Reported measurements

Experiments find that C ((111) face, diamond, liquid metal, polished face, roughness Ra 0.010 um, with Sn, 1373 K) has a work of adhesion of 0.17 J/m².